Experimental results

| compound | vacancy migration energy [eV], measured |
|---|---|
| RbCl (large uncertainty, for Rb) | 0.54 |